Values from experiment

compound	microindentation hardness (experimental) [kgf/mm²]
ZrN (Fm-3m, NaCl type)	1520